Li2CdGeSe4 is a semiconductor with a bandgap of approximately 2.5 eV. E_g(Mg2GeSe4) = 2.02 eV.